## Ni3Si (Pm-3m, L1_2)
Lab-measured results
unit cell: a = 3.497 Å

## Lu2Ni17
Lab-measured results
unit cell: a = 8.21 Å, c = 7.995 Å

## Ba(Li0.5Os0.5)O3 (Fm-3m, (NH4)3FeF6 type)
Lab-measured results
unit cell: a = 8.1 Å

## Ba(Ca0.5Mo0.5)O3 (Fm-3m, (NH4)3FeF6 type)
Lab-measured results
unit cell: a = 8.355 Å